Measured properties

- Y0.8Ca0.2Ba2Cu3O6 (ceramic, tetragonal, deoxygenated in nitrogen, oxygen content estimated 6.0-6.2, 298 K): unit cell (measured) a = 3.85 Å, c = 11.82 Å